By experiment, one obtains for ThCl4 (I41/amd, β) a unit cell of c = 7.46 Å.
Measurements on Ni3O2(OH)4 (hexagonal) yield a unit cell of a = 3.04 Å, c = 14.6 Å.
Measurements on Co (α (hcp), 298 K) yield a unit cell of a = 2.502 Å, c = 4.061 Å.
Measurements on SiC (P3m1, 19H) yield a unit cell of a = 3.08 Å, c = 47.85 Å.
Measurements on Al0.74Ga0.26Sb (single phase, zone cast ingot) yield a unit cell of a = 6.124 Å.
Measurements on SrTm2S4 (CaFe2O4 type) yield a unit cell of a = 11.8 Å, b = 14.17 Å, c = 3.94 Å.
By experiment, one obtains for Cu2GeS3 a unit cell of a = 5.3 Å.
Measurements on Si(V0.9Cr0.1)3 (Pm-3n, A15) yield a unit cell of a = 4.697 Å.